When ZnAl2O4 (Fd-3m, gahnite, normal spinel, 313 K) is measured, the linear thermal expansion coefficient is 6 10⁻⁶/K. When TiC (Fm-3m, B1, mean coefficient) is measured, the linear thermal expansion coefficient is 9 10⁻⁶/K.